{"formula": "NaI (Fm-3m, NaCl structure, Murnaghan fit to 45 kbar)", "source": "measured", "bulk modulus [GPa]": 15.1}
{"formula": "CdS", "source": "measured", "bulk modulus [GPa]": 61.5}
{"formula": "GaS", "source": "measured", "bulk modulus [GPa]": 37}
{"formula": "MgCO3 (R-3c, magnesite, 298 K)", "source": "measured", "bulk modulus [GPa]": 112.34}
{"formula": "NaMgF3 (Pnma, orthorhombic perovskite, adiabatic, 298 K)", "source": "measured", "bulk modulus [GPa]": 75.7}
{"formula": "KBr (isothermal, 295 K)", "source": "measured", "bulk modulus [GPa]": 14.64}
{"formula": "W", "source": "measured", "bulk modulus [GPa]": 333.3}
{"formula": "Fe3Al2Si3O12 (almandite, garnet, isothermal, pressure derivative fixed at 5.45, 298 K)", "source": "measured", "bulk modulus [GPa]": 168}
{"formula": "KI (Fm-3m)", "source": "measured", "bulk modulus [GPa]": 11.9}
{"formula": "CeB6 (Pm-3m, CsCl-type)", "source": "measured", "bulk modulus [GPa]": 168}
{"formula": "SiO2 (amorphous, fused quartz, 298 K)", "source": "measured", "bulk modulus [GPa]": 37}
{"formula": "SrSe (8-coordinate, high-pressure phase)", "source": "measured", "bulk modulus [GPa]": 46.5}
{"formula": "Fe0.924O (Fm-3m, wustite (B1), K' fixed at 4.0, 298 K)", "source": "measured", "bulk modulus [GPa]": 142}
{"formula": "La (300 K)", "source": "measured", "bulk modulus [GPa]": 24.3}
{"formula": "Pt (Fm-3m, fcc, 298 K)", "source": "measured", "bulk modulus [GPa]": 283}
{"formula": "SiO2 (α-quartz, isothermal, 298 K)", "source": "measured", "bulk modulus [GPa]": 37.4}
{"formula": "MgAl2O4 (Fd-3m, spinel)", "source": "measured", "bulk modulus [GPa]": 203.1}
{"formula": "K2PtBr6", "source": "measured", "bulk modulus [GPa]": 15.2}
{"formula": "Al2SiO5 (Pnnm, andalusite, 300 K)", "source": "measured", "bulk modulus [GPa]": 162}
{"formula": "Be (P63/mmc, hcp)", "source": "measured", "bulk modulus [GPa]": 115}
{"formula": "LiF (Fm-3m, rock salt)", "source": "measured", "bulk modulus [GPa]": 73}
{"formula": "Sr (measurement temperature between 1 and 300 K)", "source": "measured", "bulk modulus [GPa]": 11.6}
{"formula": "Fe3O4 (Fd-3m, magnetite, isothermal, K' assumed 4)", "source": "measured", "bulk modulus [GPa]": 186}
{"formula": "MgH2 (P42/mnm, rutile type)", "source": "measured", "bulk modulus [GPa]": 45}